[experimental] TaCl5 (monoclinic): density = 3.7 g/cm³